The band gap of LuMo₆Se₈ is 0 eV, as it is metallic. Cs₆Sn₂Se₄(PSe₅)₂ possesses a band gap of 2.09 eV. Na₄SnSe₄ exhibits a band gap of 2.17 eV. The band gap of CsH₃(SeO₃)₂ is approximately 4.77 eV. Another example is Na₂MnGe₂Se₆, with a band gap of around 1.93 eV. How wide is the band gap in Cu₂Se? It's about 1.2 eV.